What is the band gap of MgZn5? It has none, as it is a metal. Cesium magnesium iodide (CsMgI3) has a band gap of about 4.8 eV.